Measured properties

compound, source, solid solubility [per cm³]
Si (for Co), experimental, 2.3e+16
"Si (at the silicon melting point, for C)", experimental, 4.5e+17
"Si (saturated, at the melting point, for N, 1693 K)", experimental, 5e+15
"SiC (grown by sublimation, for Ga, 2473 K)", experimental, 2.8e+18
"Si (some tabulated values extrapolated from lower temperatures, for K, 1473 K)", experimental, 7e+18
"Si (intrinsic conductivity at the diffusion temperature, for Mn, 1373 K)", experimental, 3.9e+15
"SiC (introduced during growth, for Sc, 1973 to 2773 K)", experimental, 3e+17
"Ge (for As, 1138 K)", experimental, 7.3e+19
"Ge0.975Te (for Cu, 773 K)", experimental, 5.6e+20
"Si (intrinsic conductivity at the diffusion temperature, for Mn, 1523 K)", experimental, 1.7e+16
"Si (for P, 1373 K)", experimental, 1e+21
"Si (maximum, for Sb)", experimental, 7e+19
"Si (maximum, for P)", experimental, 1.2e+21
"Si (approximate solid-solubility limit, for As)", experimental, 1.5e+21
"Si (equilibrium solubility in the crystal, paired with melt value, for C)", experimental, 4e+17
"Ge (temperature not stated; reports disagree widely, for Cd)", experimental, 2e+18
"InAs (Zn and S co-doped, Zn/S = 3:1, for Zn + S, 1073 K)", experimental, 2.3e+20
"Ge (maximum, approximate, for Hg)", experimental, 1.5e+16
"Si (maximum, total including precipitated Ni, for Ni)", experimental, 7e+17
"Si (maximum, interstitial oxygen, at melting point, for O, 1683 K)", experimental, 2e+18
"Si (saturation density of phosphorus, for P, 1173 K)", experimental, 5.5e+20
"Si (some tabulated values extrapolated from lower temperatures, for Au, 1473 K)", experimental, 8e+16
"Si (for Sb, 1598 K)", experimental, 7e+19
"Si (maximum, for Pd, 1473 K)", experimental, 2.9e+16
"SiC (maximum, doped during sublimation growth, for As)", experimental, 5e+16
Si (for P), experimental, 1.3e+21
"SiC (P63mc, (0001) face, 6H, carbon face, for B, 2273 K)", experimental, 4.8e+19
"Ge (maximum, for Li)", experimental, 7e+18
"CdTe (surface concentration, Cd pressure not controlled, for In, 1173 K)", experimental, 1.6e+19
"Ge (for Sb, 1138 K)", experimental, 1e+19
"SiC (maximum, for Be)", experimental, 5e+19
"Si (maximum, for Zn)", experimental, 6e+16